Measured properties

| composition | Seebeck coefficient [μV/K], measured |
|---|---|
| Nb (1000 K) | 0.45 |
| Ta (1500 K) | 7.2 |
| Cd | 2.8 |
| Al65Cu20Co15 (decagonal quasicrystal, in the basal plane, 298 K) | -2 |
| La (solid at the melting point) | -7.4 |
| Al64Cu20Co15Si1 (decagonal quasicrystal, along c, 298 K) | 7.5 |
| Bi | -80 |
| Ba8Ga15Si31 (5.6e+20 carriers per cm³, type I clathrate, n-type, 298 K) | -65 |
| Cd (P63/mmc, hcp) | 2.8 |
| Pd (173 K) | -3.16 |
| PbS (p-type, hole density similar to 4e19 per cm3, approximate, 300 K) | 50 |
| Sm0.1Co4Sb12 (1.3e+20 carriers per cm³, skutterudite, nominal composition, measured void occupancy 2.6%) | -152 |